Experimental results

## Ti0.6321Nb0.3639Mn0.0040 (Im-3m, bcc, beta-annealed and quenched, calorimetric)
Measured results
Debye temperature: 226 K

## Rh (Fm-3m, fcc, 0 K)
Measured results
Debye temperature: 480 K

## Ca (mostly from very low temperature heat capacity, calorimetric)
Measured results
Debye temperature: 230 K

## Dy (at T about half the Debye temperature, calorimetric)
Measured results
Debye temperature: 155 K